Values from experiment

| compound | density [g/cm³], measured |
|---|---|
| Mg2SiO4 (1700 K) | 3.055 |
| Ca3Al2Si3O12 (Ia-3d, garnet, given as specific gravity) | 3.59 |